Reported measurements

formula & method & thermal conductivity [W/(m K)] \\
\hline
MgO (ceramic, not fully dense, bulk density 3.21 g/cm3, 422 K) & experiment & 27.7 \\
Al2O3 (ceramic, porosity below 2%, 293 K) & experiment & 33 \\